Values from experiment

Researchers measured CrBr3 (monolayer) and found that its Curie temperature is 34 K.
Researchers measured Ni (Fm-3m, fcc) and found that its Curie temperature is 630 K.
When Tb0.8Dy0.2Al2 (in a field of 19 kOe) is measured, the Curie temperature is 109 K.
When Zn0.4Fe2.6O3.6F0.4 is measured, the Curie temperature is 400 K.
When Fe3B (approximate value) is measured, the Curie temperature is 800 K.
Researchers measured CoCu0.95FeMnNi1.05 (fcc) and found that its Curie temperature is 280 K.
When FePd3 (Fm-3m, disordered fcc) is measured, the Curie temperature is 497 K.
Researchers measured BaFe12O19 (hexaferrite) and found that its Curie temperature is 740 K.
When Co0.3Zn0.7Fe2O4 (ceramic) is measured, the Curie temperature is 361 K.
Researchers measured GdRu2 (P63/mmc, MgZn2 type) and found that its Curie temperature is 83 K.
When La0.67Sr0.33Mn0.95Sn0.05O3 (bulk) is measured, the Curie temperature is 331 K.
Researchers measured Cr2Te3 (film, 36.6 nm thick, CVD on mica) and found that its Curie temperature is 165 K.
When Sr2FeReO6 (I4/m, double perovskite) is measured, the Curie temperature is 401 K.
When YFe0.9Al0.1O3 (weak ferromagnet (canted antiferromagnet)) is measured, the Curie temperature is 600 K.
When Fe (bcc) is measured, the Curie temperature is 1040 K.
Researchers measured Li0.5FeCr1.5O4 (spinel) and found that its Curie temperature is 392 K.
When Ni52Mn25Ga23 (approximate value) is measured, the Curie temperature is 360 K.
Researchers measured Co2TiGa (Fm-3m, L2_1) and found that its Curie temperature is 128 K.
When Ni97.6Co0.5Sn1.4 (polycrystal) is measured, the Curie temperature is 587 K.
Researchers measured La(Fe0.89Si0.11)13 and found that its Curie temperature is 188 K.
When Pr0.67Ba0.22Sr0.11Mn0.95Fe0.05O3 (Pnma, orthorhombic perovskite, in 0.05 T) is measured, the Curie temperature is 134 K.
When Ba2FeMoO6 (cubic double perovskite, ferrimagnetic) is measured, the Curie temperature is 340 K.
Researchers measured Ba2FeMoO6 (I4/mmm, ceramic, tetragonal double perovskite, approximate, in 0.86 T field, some Fe/Mo anti-site disorder) and found that its Curie temperature is 317 K.
When Nd2Co12Si2B is measured, the Curie temperature is 487 K.